{"formula": "W (high-energy term of two-exponential fit, for W, 1703 to 3413 K)", "source": "lab-measured", "activation energy of diffusion [kJ/mol]": 666.1}
{"formula": "MgO (for O)", "source": "lab-measured", "activation energy of diffusion [kJ/mol]": 370}
{"formula": "KCl (for Cd, 620 to 770 K)", "source": "lab-measured", "activation energy of diffusion [kJ/mol]": 52.5}
{"formula": "Al0.206Fe0.794 (polycrystal, for Fe)", "source": "lab-measured", "activation energy of diffusion [kJ/mol]": 263.8}
{"formula": "Al (fcc, for Zn)", "source": "lab-measured", "activation energy of diffusion [kJ/mol]": 116.1}
{"formula": "Fe (fcc, for Ni)", "source": "lab-measured", "activation energy of diffusion [kJ/mol]": 267.8}
{"formula": "NaAlSi3O8 (albite, for Ar, 673 to 1123 K)", "source": "lab-measured", "activation energy of diffusion [kJ/mol]": 138}
{"formula": "Pu0.3Zr0.7 (εβ, intrinsic diffusion in concentration gradient, for Pu, 973 to 1123 K)", "source": "lab-measured", "activation energy of diffusion [kJ/mol]": 175.8}
{"formula": "Cr0.1Ni0.9 (polycrystal, for Ni, 1313 to 1548 K)", "source": "lab-measured", "activation energy of diffusion [kJ/mol]": 293.4}
{"formula": "YBa2Cu3O6 (oxygen uptake from O2, for O, 623 to 873 K)", "source": "lab-measured", "activation energy of diffusion [kJ/mol]": 129.2}
{"formula": "Cu (for Pd)", "source": "lab-measured", "activation energy of diffusion [kJ/mol]": 228}
{"formula": "Fe (γ (fcc), for Fe, 1444 to 1634 K)", "source": "lab-measured", "activation energy of diffusion [kJ/mol]": 284.1}
{"formula": "Li (for Hg, 328 to 448 K)", "source": "lab-measured", "activation energy of diffusion [kJ/mol]": 59.4}
{"formula": "Al (for Mo, 898 to 928 K)", "source": "lab-measured", "activation energy of diffusion [kJ/mol]": 250}
{"formula": "ZrC0.95 (Fm-3m, rock-salt, for Zr)", "source": "lab-measured", "activation energy of diffusion [kJ/mol]": 720}
{"formula": "Pd (polycrystal, for Fe, 1373 to 1523 K)", "source": "lab-measured", "activation energy of diffusion [kJ/mol]": 260}